Values from experiment

Al2O3 (self-diffusion, annealed in air, for Al, 1943 to 2173 K) | experimental | activation energy of diffusion 4.9 eV
Ge (for Sn) | experimental | activation energy of diffusion 3.3 eV
ZrO2 (monoclinic, self-diffusion, pO2 0.4 atm, for O, 1073 to 1273 K) | experimental | activation energy of diffusion 2.4 eV
Fe76.3Al23.7 (DO3, B2, A2, for Fe) | experimental | activation energy of diffusion 2.4 eV
Si (negative-defect term, proportional to n/ni, for Sb) | experimental | activation energy of diffusion 4.1 eV
GaP (diffusion from A face, for Au, 1323 to 1523 K) | experimental | activation energy of diffusion 2.5 eV
NiTi (Pm-3m, CsCl type, low hydrogen concentration, for H) | experimental | activation energy of diffusion 0.48 eV
GaAs (for S, 700 to 1250 K) | experimental | activation energy of diffusion 2.6 eV